Values from experiment

Experiment gives ZrSiO4 (zircon, at about 100 MHz, along c) a static permittivity of 13.